composition, source, formation enthalpy [kcal/mol]
NH4ClO4 (solid), experimental, -69
"U3O8 (α, orthorhombic, 298 K)", experimental, -854
LaAl4 (298 K), experimental, -34
LiClO4(H2O)3 (298 K), experimental, -310
Mn4Al11 (298 K), experimental, -56
"Al2Si2O7 (metakaolinite, 298 K)", experimental, -793
"NaAlSiO4 (nepheline, 298 K)", experimental, -504
MnF3 (298.15 K), experimental, -261
GaSe (298 K), experimental, -35
TlBr (298 K), experimental, -41
"CoAl (Pm-3m, CsCl type)", experimental, -26
YbH2 (from dissociation pressures), experimental, -43
Cr4C (298 K), experimental, -16
H3PO4(H2O)0.5 (298.15 K), experimental, -342
"YbPb3 (Pm-3m, AuCu3 type, 298 K)", experimental, -35
Cs2SO4 (298 K), experimental, -339
MgCl2, experimental, -151
PuF6 (298 K), experimental, -430
Rb2O2 (298 K), experimental, -107
OsSe2 (298 K), experimental, -29
In2S3, experimental, -83
WO2, experimental, -134
"CaSO4 (β, soluble)", experimental, -339
TlBr (298 K), experimental, -41